Measured properties

compound & method & unit cell \\
\hline
Fe (Fm-3m, γ, fcc, 1173 K) & experiment & a = 3.647 Å \\
PuOCl (P4/nmm, PbFCl type) & experiment & a = 4 Å, c = 6.78 Å \\